Task: give the experimental result for TiN (298 K).
Answer: standard entropy 30.11 J/(mol K)